Reported measurements

- SiO2 (amorphous, quartz glass, quartz glass, >95% SiO2, 293 K): thermal conductivity (measured) 1.5 W/(m K)
- SiC (300 K): thermal conductivity (measured) 260 W/(m K)
- CrSi2 (293 K): thermal conductivity (measured) 11 W/(m K)
- Mo3Si (8.6% bound Si, 293 K): thermal conductivity (measured) 40 W/(m K)
- CeO2 (nonporous, 400 K): thermal conductivity (measured) 12 W/(m K)
- Si3N4 (ceramic, pressureless sintered): thermal conductivity (measured) 16 W/(m K)
- K (273 K): thermal conductivity (measured) 109 W/(m K)
- GaAs: thermal conductivity (measured) 39 W/(m K)